Laboratory data

- YH2 (cubic): unit cell (measured) a = 5.2 Å
- Cs2NaAlF6 (Fm-3m, cubic elpasolite, high-pressure form): unit cell (measured) a = 8.63 Å
- Tl2MgF4 (I4/mmm, K2NiF4 type): unit cell (measured) a = 4.01 Å, c = 14.22 Å
- Sm2Al0.9Si2.1O3.9N3.1 (M' phase, tetragonal): unit cell (measured) a = 7.73 Å, c = 5.01 Å